Experiment gives SiCl4 a heat of fusion of 1.85 kcal/mol.
Experiment gives Ni (β) a heat of fusion of 4.21 kcal/mol.
Experiment gives BaI2 a heat of fusion of 6.34 kcal/mol.
Experiment gives H2O (P63/mmc, ice Ih) a heat of fusion of 1.44 kcal/mol.
Experiment gives Tl a heat of fusion of 1 kcal/mol.
Experiments find that Zr has a heat of fusion of 3.74 kcal/mol.
Experiments find that Ge has a heat of fusion of 8.8 kcal/mol.
Experiment gives NaCl a heat of fusion of 6.21 kcal/mol.
Experiment gives ZnCl2 a heat of fusion of 2.45 kcal/mol.
Experiment gives Ce (SOL-D) a heat of fusion of 1.305 kcal/mol.
Experiments find that H3PO2 has a heat of fusion of 2.31 kcal/mol.
Experiment gives EuSn3 (Pm-3m, AuCu3 type) a heat of fusion of 10.14 kcal/mol.
Experiments find that KOH has a heat of fusion of 1.98 kcal/mol.
Experiment gives H2O (ice I) a heat of fusion of 1.436 kcal/mol.
Experiments find that CaF2 has a heat of fusion of 6.78 kcal/mol.
Experiments find that Pd has a heat of fusion of 4.197 kcal/mol.